- ZrO2 (ceramic, tetragonal, yttria-stabilised (Y-TZP)): Vickers hardness (experimental) 1200 kgf/mm²
- Al2O3 (approximate value): Vickers hardness (experimental) 1500 kgf/mm²
- ZrN (bulk, stoichiometric): Vickers hardness (experimental) 1500 kgf/mm²
- TaN (HV 0.05, 50 gf load): Vickers hardness (experimental) 1150 kgf/mm²